Experimental results

In the laboratory, Li2SO4(H2O) (eps33, constant stress) shows a static permittivity of 6.5.
According to lab measurements, C (Fd-3m, film, diamond, CVD polycrystalline, at 1 MHz) has a static permittivity of 5.6.
According to lab measurements, LiTaO3 (trigonal 3m, clamped, in the basal plane) has a static permittivity of 41.
According to lab measurements, BaTiO3 (tetragonal 4mm, in the basal plane) has a static permittivity of 2300.
According to lab measurements, (NH4)HSO4 (small-signal, along c, 298 K) has a static permittivity of 16.
According to lab measurements, Ge (diamond, 298 K) has a static permittivity of 16.3.
According to lab measurements, Zn1.2Ti0.033Zr0.167Fe1.6O4 (α) has a static permittivity of 41.
According to lab measurements, KH2PO4 (at 1 MHz, along c, 298 K) has a static permittivity of 20.2.
According to lab measurements, AlN (ceramic, at 1 MHz, >99.8% purity) has a static permittivity of 8.9.
In the laboratory, Al2O3 (ceramic, at 100 MHz, 99.9% alumina, translucent, 3.99 g/cm3) shows a static permittivity of 10.1.
According to lab measurements, Se (hexagonal, at 3.3 cm wavelength) has a static permittivity of 8.5.
According to lab measurements, Al2O3 (ceramic, typical sintered body) has a static permittivity of 10.
According to lab measurements, CuBr (298 K) has a static permittivity of 7.
According to lab measurements, Ba5Nb2Ta2O15 (ceramic, at microwave frequencies) has a static permittivity of 34.2.
According to lab measurements, Pb0.96Sr0.05(Zr0.52Ti0.46Sb0.02)O3 (ceramic, eps33 at constant stress, along poling axis, along c) has a static permittivity of 1510.
According to lab measurements, CdS (clamped (constant strain), along c, 2 K) has a static permittivity of 9.5.